- NiS2 (pyrite): band gap (experimental) 0.3 eV
- GaAs (direct): band gap (experimental) 1.54 eV
- Cd2Hg2Br2S2 (orthorhombic): band gap (experimental) 2.41 eV
- LiF (Fm-3m): band gap (experimental) 13.7 eV
- Mg2SiO4 (Pnma, forsterite): band gap (experimental) 8.4 eV
- Ne (solid, direct): band gap (experimental) 21.7 eV
- InAs (2 K): band gap (experimental) 0.41 eV
- Lu2O3 (film, ALD film on GaAs): band gap (experimental) 5.8 eV
- In2O3 (film, bixbyite, indirect, from optical absorption, 300 K): band gap (experimental) 2.7 eV
- CaFe2O4 (p-type): band gap (experimental) 1.9 eV
- GaP (F-43m, zincblende, indirect, 0 K): band gap (experimental) 2.4 eV
- Ho2O3: band gap (experimental) 5.3 eV